The band-gap energy is 0 eV for PdSbSe and 1.1 eV for K₃Sb (α).